Experimental results

Experiments find that GaAs ((110) face, n-type, clean UHV-cleaved surface, unannealed, with Ag, I-V) has a Schottky barrier for electrons of 0.89 eV.
Experiment gives In0.53Ga0.47As (metallised at 125 K, with In) a Schottky barrier for electrons of 0.45 eV.
Experiments find that ZnO (nonpolar face, vacuum cleaved, with Ag) has a Schottky barrier for electrons of 0.68 eV.
Experiments find that Si (n-type Si, with NbSi2) has a Schottky barrier for electrons of 0.62 eV.